MoO3 (rhombic, 298.73 K) | lab-measured | heat capacity 73.64 J/(mol K)
Be (298.15 K) | lab-measured | heat capacity 16.44 J/(mol K)